## PbMoO4 (polarised along [010], along [100])
Lab-measured results
transverse speed of sound: 2.2 km/s

## Na0.44Ca0.56Al1.56Si2.44O8 (plagioclase, displacement along [0-11], along [011])
Lab-measured results
transverse speed of sound: 4.8 km/s